Reported measurements

Q: What unit cell has been measured for Hg5Ga2Te8 (F-43m, ordered, 300 K)?
A: a = 12.472 Å.

Task: give the experimental result for HoBa2Cu3O7 (powder, orthorhombic 123 structure, sample aged 3 days, setting with a > b).
Answer: unit cell a = 3.887 Å, b = 3.824 Å

Q: What unit cell has been measured for SrO2(H2O2)2 (β, monoclinic)?
A: a = 7.715 Å, b = 8.754 Å, c = 6.015 Å.

Q: What unit cell has been measured for MoF3 (R-3c, powder, VF3 type, rhombohedral)?
A: a = 5.208 Å.

Task: give the experimental result for Ba8.00Ga16.67Sn28.61Sb0.72 (I-43m, 5e+19 carriers per cm³, type-VIII clathrate, 300 K).
Answer: unit cell a = 11.575 Å

Task: give the experimental result for CaMg(B3O4(OH)3)2(H2O)3 (hydroboracite).
Answer: unit cell a = 11.76 Å, b = 6.66 Å, c = 8.23 Å

Q: What unit cell has been measured for HgTl2SiTe4 (tetragonal)?
A: a = 8.393 Å, c = 7.04 Å.

Task: give the experimental result for MgBPO4(OH)2 (trigonal).
Answer: unit cell a = 7.461 Å, c = 12.633 Å

Q: What unit cell has been measured for TiN0.45 (Fm-3m, B1)?
A: a = 4.221 Å.

Task: give the experimental result for TlBa2Ca2Cu3O9 (P4/mmm, tetragonal).
Answer: unit cell a = 3.853 Å, c = 15.913 Å

Task: give the experimental result for Cu26V2Sn6S32 (polycrystal, cubic, hot-pressed sintered compact).
Answer: unit cell a = 10.812 Å

Q: What unit cell has been measured for LiFeAs (P4/nmm, tetragonal, 215 K)?
A: a = 3.791 Å, c = 6.364 Å.